Measured properties

composition, source, monoclinic angle β [°]
"Pb3SO6 (β, monoclinic, 300 K)", experimental, 102
BF3(H2O)2 (173 K), experimental, 90
"TiO2 (bronze, TiO2(B))", experimental, 107
"YTaO4 (powder, M' (monoclinic), doped with 5 mol% Eu3+ and Tb3+)", experimental, 96
ZrF4 (monoclinic), experimental, 95
"Ce2Si2O7 (powder, type G (pseudo-orthorhombic, P21/n))", experimental, 90
Gd0.24Y0.76Ca4O(BO3)3, experimental, 101
Eu2SiS4 (monoclinic), experimental, 108
"FePS (arsenopyrite type, 298 K)", experimental, 112
Tb2(WO4)3, experimental, 110
NaNpO2SO4(H2O), experimental, 103
"Pd58.1In24.8Sb17.1 (τ2, monoclinic)", experimental, 124
Ni50Mn40In10 (14M martensite), experimental, 94
Fe2CsP5O16, experimental, 111
Be2(AsO4)(OH)(H2O)4 (bearsite), experimental, 98
"YNbO4 (monoclinic M-phase (fergusonite-like), crystals in a lithium aluminosilicate glass-ceramic, C2/c setting, 298 K)", experimental, 134